Values from experiment

LiAlSi2O6 (spodumene, 298 K) | lab-measured | elastic constant C22 199 GPa
Fe2SiO4 (fayalite (olivine), 298 K) | lab-measured | elastic constant C22 168 GPa
K2SO4 (orthorhombic, 293 K) | lab-measured | elastic constant C22 56.53 GPa
CaMg(SiO3)2 (monoclinic, monoclinic, unique axis along z) | lab-measured | elastic constant C22 238 GPa
P (black phosphorus, axis 2 zigzag) | lab-measured | elastic constant C22 178.6 GPa
BaSO4 (barite, 298 K) | lab-measured | elastic constant C22 78.1 GPa
CaSO4 (orthorhombic, 298 K) | lab-measured | elastic constant C22 185.45 GPa
KMg3(AlSi3O10)(OH)2 (phlogopite) | lab-measured | elastic constant C22 180 GPa
La2CuO4 (orthorhombic, axis 3 normal to Cu-O planes; in-plane axes 1 and 2 not distinguished, 297 K) | lab-measured | elastic constant C22 171.2 GPa
Ni2SiO4 (olivine, 298 K) | lab-measured | elastic constant C22 238 GPa
Ca0.591Na0.409Mg0.591Al0.409Si2O6 (omphacite, hydrous, about 710 ppm water) | lab-measured | elastic constant C22 210 GPa
Mg1.84Fe0.16SiO4 (olivine, 298 K) | lab-measured | elastic constant C22 198 GPa
Fe2SiO4 (400 K) | lab-measured | elastic constant C22 170.1 GPa
CaMgSi2O6 (diopside, 298 K) | lab-measured | elastic constant C22 171 GPa
BaSO4 (baryte) | lab-measured | elastic constant C22 81 GPa
Fe2SiO4 (fayalite, 500 K) | lab-measured | elastic constant C22 163.8 GPa